Values from experiment

| formula | heat capacity [J/(mol K)], experimental |
|---|---|
| Cu2O (290 to 373 K) | 68.61 |
| Mg (mean over 0-100 C, 273 to 373 K) | 24.8 |
| Sr3Al2O6 (298 K) | 209.15 |
| Ti (hexagonal) | 24.7 |
| CrN | 52.4 |
| TeCl4 (298 K) | 138.9 |
| Tc (298 K) | 24 |
| MgI2 (298 K) | 74.8 |
| VCl2 (298 K) | 72.23 |
| K4Fe(CN)6(H2O)3 (323 K) | 504 |
| Tb (column labelled Cv in source, 298 K) | 28.9 |
| C (graphite, electrographite, mean over range, 273 to 373 K) | 8.54 |
| NaOCN (cyanate) | 86.6 |
| Al2O3 (ceramic) | 80 |
| SiO2 (α-cristobalite, 298.15 K) | 44.94 |
| WO2 (298.15 K) | 55.7 |
| Cu0.581Ni0.419 (constantan, nominal 60Cu-40Ni by weight, 293 K) | 25.2 |
| Sb2S3 (298 K) | 119.87 |
| K2Cr2O7 (P-1, α, 298.15 K) | 219.7 |
| RbBr (298.15 K) | 52.76 |
| Lu (298 K) | 26.2 |
| Pb (Fm-3m, fcc) | 27.7 |
| BiOCl (P4/nmm, 298 K) | 74 |
| Se (red, mean over range, 273 to 373 K) | 26.1 |
| Mg (near room temperature) | 24.89 |
| Cs2U4O12 (from fitted heat capacity equation, 298.15 K) | 384 |
| C (Fd-3m, film, diamond, CVD film, 300 K) | 6.195 |
| TiCl3 (298 K) | 97 |
| Zn (298 K) | 25.41 |
| Mg(OH)2 (P-3m1, brucite, 298 K) | 76.99 |
| AlCl3(H2O)6 (chloraluminite, 298.15 K) | 296.2 |
| TiO2 (I41/amd, anatase, 298 K) | 55.52 |